Measured properties

HCl (solid) by measurement -> heat of fusion 1.971 kJ/mol
FeS by measurement -> heat of fusion 32.36 kJ/mol
S (β-monoclinic, to equilibrium liquid) by measurement -> heat of fusion 1.72 kJ/mol
InLi by measurement -> heat of fusion 25.5 kJ/mol
BrF5 (solid) by measurement -> heat of fusion 5.7 kJ/mol
Co2Si by measurement -> heat of fusion 69 kJ/mol
NaCl by measurement -> heat of fusion 28.18 kJ/mol
BCl3 by measurement -> heat of fusion 2.1 kJ/mol
Hg (solid) by measurement -> heat of fusion 2.36 kJ/mol
TiO2 (P42/mnm, rutile) by measurement -> heat of fusion 66.94 kJ/mol
Dy by measurement -> heat of fusion 10.8 kJ/mol
GaAs (F-43m, zincblende) by measurement -> heat of fusion 96.7 kJ/mol